[experimental] KOH: formation enthalpy = -104 kcal/mol
[experimental] BaWO4 (298 K): formation enthalpy = -407.7 kcal/mol
[experimental] BaBr2: formation enthalpy = -172.1 kcal/mol
[experimental] Na2H2P2O7 (298 K): formation enthalpy = -664.7 kcal/mol